Reported measurements

TiN (film, single-layer coating) by measurement -> hardness 21 GPa